As measured, Fe2O3 (hematite, saturation value, for Fe) is found to have a hyperfine field of 541.7 kOe.
As measured, Mn1.98Fe0.02Sb (same for all x <= 0.02, above spin-flop transition, for Fe, 300 K) is found to have a hyperfine field of 79.4 kOe.
EuCd11 (for Eu, 0.83 K) was studied experimentally, and its hyperfine field equals 258 kOe.
As measured, FeCl2(H2O)2 (for Fe, 4.2 K) is found to have a hyperfine field of 250 kOe.
MnB (for B, 0 K) was studied experimentally, and its hyperfine field equals 25 kOe.
Co (hcp, low temperature, zero applied field, for Co) was studied experimentally, and its hyperfine field equals 228 kOe.
TmFeO3 (distorted perovskite, extrapolated to 0 K, for Fe, 0 K) was studied experimentally, and its hyperfine field equals 545 kOe.
Fe (bulk metal standard, for Fe) was studied experimentally, and its hyperfine field equals 330 kOe.
Fe3Al (Fm-3m, DO3, D site (8 Fe nearest neighbours), for Fe) was studied experimentally, and its hyperfine field equals 294 kOe.
As measured, MnTe2 (dilute I impurity on Te site, from 129mTe decay, for I, 4.2 K) is found to have a hyperfine field of 215 kOe.
As measured, Fe3B7O13Br (trigonal boracite, site A, for Fe, 14.9 K) is found to have a hyperfine field of 122.2 kOe.
As measured, Tm (for Tm, 5 K) is found to have a hyperfine field of 7000 kOe.
Fe2O3 (hematite (α), for Fe, 298 K) was studied experimentally, and its hyperfine field equals 515 kOe.
Fe3O4 (tetrahedral site, for Fe, 300 K) was studied experimentally, and its hyperfine field equals 491 kOe.
Sr2FeMoO6 (polycrystal, tetragonal double perovskite, second component, strongly disordered, annealed 960 C, for Fe, 10 K) was studied experimentally, and its hyperfine field equals 499 kOe.
As measured, MnTiO3 (MnTiO3 II (corundum structure), 57Fe-doped sample, approximate, for Fe, 4.2 K) is found to have a hyperfine field of 150 kOe.
Ni (dilute Mn impurity in host, for Mn) was studied experimentally, and its hyperfine field equals 328 kOe.
Fe0.66Ti0.34 (Fe on 6h site, for Fe, 20.4 K) was studied experimentally, and its hyperfine field equals 97 kOe.
Fe2O3 (R-3c, hematite (α), with Morin transition, for Fe, 77 K) was studied experimentally, and its hyperfine field equals 542 kOe.
EuS (for Eu) was studied experimentally, and its hyperfine field equals 332 kOe.
CrBr3 (near 0 K, center of quadrupole triplet, for Cr) was studied experimentally, and its hyperfine field equals 241.46 kOe.
As measured, Mn0.61Fe2.39O4 (for Fe) is found to have a hyperfine field of 470 kOe.
As measured, FeOOH (δ, first of two fields, for Fe, 80 K) is found to have a hyperfine field of 505 kOe.
(NH4)2FeF5 (β, extrapolated to 0 K, for Fe, 0 K) was studied experimentally, and its hyperfine field equals 440 kOe.